Q: What unit cell has been measured for RhSb3 (Im-3, skutterudite, 298 K)?
A: a = 9.229 Å.

Task: give the experimental result for Sr2FeMoO6 (I4/mmm, double perovskite, 298 K).
Answer: unit cell a = 5.577 Å, c = 7.887 Å